Values from experiment

| compound | Poisson's ratio, lab-measured |
|---|---|
| Sn | 0.357 |
| Ni (Fm-3m, polycrystal, fcc, commercial purity, 298 K) | 0.31 |
| GaP (along [100]) | 0.307 |
| Al2O3 (R-3c, ceramic, α (corundum), 99.9% pure) | 0.23 |
| KAl2(AlSi3O10)(OH)2 (muscovite) | 0.25 |
| Ta (cubic, 298 K) | 0.3386 |
| U (orthorhombic) | 0.2 |
| Si ((111) face, maximum, for (111) plane) | 0.262 |
| SiC (ceramic, alpha, sintered, about 97% dense) | 0.14 |
| V (isotropic aggregate, 293 K) | 0.365 |
| Au (Fm-3m, fcc) | 0.44 |
| Ti (P63/mmc, hcp) | 0.359 |
| C (diamond, isotropic aggregate from single-crystal elastic data) | 0.07 |
| V (commercial-purity metal) | 0.36 |
| Fe (α, 298 K) | 0.29 |
| Ge | 0.279 |
| UN | 0.25 |
| Be (hexagonal) | 0.032 |
| ZrO2 (ceramic, highly dense) | 0.23 |
| Rh | 0.27 |
| Zr (polycrystal, commercial purity, 298 K) | 0.35 |
| Cs (Im-3m, bcc, 298 K) | 0.295 |
| CaAl2Si2O8 (anorthite) | 0.308 |
| TaC | 0.25 |
| As2Se3 (amorphous, glass) | 0.288 |
| Pt (polycrystal, cast, 291 K) | 0.387 |
| U0.8Pu0.2O2 (ceramic, from measured shear and Young's moduli, slightly oxygen-deficient) | 0.276 |
| ZrB2 (298 K) | 0.11 |
| RbCl (Fm-3m, rock salt, Hill average from single-crystal stiffnesses, 298 K) | 0.299 |
| MnO (polycrystal, cubic, isotropic average from single-crystal data, 293 K) | 0.313 |
| Cu (polycrystal) | 0.325 |
| GaAs ((001) face, {001} surface, derived from anisotropic elastic constants) | 0.312 |